Laboratory data

formula, source, linear thermal expansion coefficient [10⁻⁶/K]
"MgF2 (polycrystal, 800 K)", experimental, 16.8
"Na3.3Zr2Si2.3P0.7O12 (NaSICON, along a, 298 to 1273 K)", experimental, 4.57
"Mg1.5Fe0.5Si2O6 (orthopyroxene, mean from room temperature, along c)", experimental, 13.2
Al (773 K), experimental, 32
"Cu (polycrystal, cold-rolled, 293 to 673 K)", experimental, 18.1
"SiO2 (amorphous, undoped silica)", experimental, 0.6
Ge30P10S60 (amorphous), experimental, 15
"SiC (F-43m, 3C, 900 K)", experimental, 4.8
"Au0.198Pt0.802 (composition converted from wt%, 673 K)", experimental, 10.06
SiC (typical for reinforcement particles), experimental, 4.7
"Au (mean coefficient up to T, 673 K)", experimental, 15.3
"Ti4AlN3 (hexagonal, along c)", experimental, 8.8